Experimental results

formula, source, monoclinic angle β [°]
"MnOOH (γ, manganite)", experimental, 114.36
Zn5(OH)6(CO3)2 (hydrozincite), experimental, 95.5
"BaIrO2.96 (9R, distorted BaRuO3 type, monoclinic)", experimental, 103.27
LiMnBO3 (monoclinic), experimental, 91.8
Al2Si2O5(OH)4 (dickite), experimental, 96.74
K2MnF5(H2O) (298 K), experimental, 96.5
"S (β-S8, monoclinic, 297 K)", experimental, 95.92
"XeF6 (monoclinic, phase stable 18.6 to 49.47 C)", experimental, 91.9
"KFe3Si3FeO10(OH)2 (ferri-annite, synthetic)", experimental, 100.07
KMgSO4Cl(H2O)2.75 (kainite), experimental, 94.9
CoSO4(H2O)7 (monoclinic), experimental, 104.7
Cs2Sb2Sn3S10 (monoclinic), experimental, 94.631